Laboratory data

## Y2O3 (Ia-3, bixbyite, 298 K)
Experimental results
thermal conductivity: 13.6 W/(m K)

## UO2
Experimental results
thermal conductivity: 7.53 W/(m K)

## SiC (ceramic, 2% porosity, 1% BeO added, 300 K)
Experimental results
thermal conductivity: 270 W/(m K)

## Mo (1500 K)
Experimental results
thermal conductivity: 97.2 W/(m K)

## Ni (293 K)
Experimental results
thermal conductivity: 92.107 W/(m K)

## Al2O3 (R-3c, sapphire)
Experimental results
thermal conductivity: 41.2 W/(m K)

## Y2O3 (ceramic, colourless, 99% pure, oxidising atmosphere, 0.5-4% porosity, 293 K)
Experimental results
thermal conductivity: 12.5 W/(m K)

## Ir (273 K)
Experimental results
thermal conductivity: 160 W/(m K)

## Fe (Armco iron, commercial purity)
Experimental results
thermal conductivity: 73 W/(m K)

## LaS (approximate, 73 K)
Experimental results
thermal conductivity: 21 W/(m K)

## TiN (ceramic)
Experimental results
thermal conductivity: 19.26 W/(m K)

## BaF2 (fluorite, 300 K)
Experimental results
thermal conductivity: 12 W/(m K)

## BN (hexagonal, in the basal plane)
Experimental results
thermal conductivity: 400 W/(m K)

## Cu (commercial purity)
Experimental results
thermal conductivity: 389 W/(m K)

## Pd (fcc)
Experimental results
thermal conductivity: 71.2 W/(m K)

## C (Fd-3m, diamond, type IIa, 300 K)
Experimental results
thermal conductivity: 2320 W/(m K)

## Lu2O3 (Ia-3, bixbyite, undoped, 303 K)
Experimental results
thermal conductivity: 12.5 W/(m K)

## Sn (solid at the melting point, 505 K)
Experimental results
thermal conductivity: 59.5 W/(m K)

## MgAl2O4 (spinel, 773 K)
Experimental results
thermal conductivity: 9.1 W/(m K)

## Pd (266 to 373 K)
Experimental results
thermal conductivity: 71 W/(m K)

## Ti (P63/mmc, α (hcp), 298 K)
Experimental results
thermal conductivity: 17.3 W/(m K)

## U (α, 600 K)
Experimental results
thermal conductivity: 31.7 W/(m K)

## W (Im-3m, bcc, 273 K)
Experimental results
thermal conductivity: 190 W/(m K)

## SnSe (total, p-type, doped with 1.5% Na, along b, 773 K)
Experimental results
thermal conductivity: 0.55 W/(m K)

## FeS2 (273 K)
Experimental results
thermal conductivity: 38 W/(m K)

## CuO (300 K)
Experimental results
thermal conductivity: 17.6 W/(m K)

## U (673 K)
Experimental results
thermal conductivity: 35 W/(m K)

## Cd (along c, 300 K)
Experimental results
thermal conductivity: 83 W/(m K)

## Al2O3 (ceramic, 99.5% pure, 298 K)
Experimental results
thermal conductivity: 30 W/(m K)

## Mg2Al4Si5O18 (ceramic, cordierite)
Experimental results
thermal conductivity: 5.3 W/(m K)

## Sc (P63/mmc, α, close-packed hexagonal, 298 K)
Experimental results
thermal conductivity: 15.8 W/(m K)

## CaF2 (300 K)
Experimental results
thermal conductivity: 10 W/(m K)